Q: What piezoelectric coefficient d15 has been measured for ZnS (hexagonal 6 mm, 298 K)?
A: -2.8 pC/N.

Q: What piezoelectric coefficient d15 has been measured for NaNO2 (orthorhombic)?
A: 9.3 pC/N.

Task: give the experimental result for ZnS (α (6mm), 298 K).
Answer: piezoelectric coefficient d15 -2.6 pC/N

Q: What piezoelectric coefficient d15 has been measured for Li2SO4(H2O) (monoclinic, unique axis taken as z, 293 K)?
A: -4 pC/N.

Task: give the experimental result for (PbMg0.3333Nb0.6667O3)0.71(PbTiO3)0.29 (poled, small signal).
Answer: piezoelectric coefficient d15 164 pC/N

Q: What piezoelectric coefficient d15 has been measured for PbTiO3 (ceramic)?
A: 70 pC/N.

Q: What piezoelectric coefficient d15 has been measured for KB5O8(H2O)4 (orthorhombic)?
A: 4.7 pC/N.

Task: give the experimental result for BaTiO3 (ceramic, poled, 298 K).
Answer: piezoelectric coefficient d15 242 pC/N